In the laboratory, Co (Fm-3m, fcc) shows a Curie-Weiss temperature of 1408 K. According to lab measurements, HoCu4Ag (F-43m, polycrystal, AuBe5 type) has a Curie-Weiss temperature of 12 K. In the laboratory, NiCl2 (Curie-Weiss fit below 510 K) shows a Curie-Weiss temperature of 71 K. According to lab measurements, MnEr4S7 (C2/m, monoclinic, Y5S7 type) has a Curie-Weiss temperature of 0 K.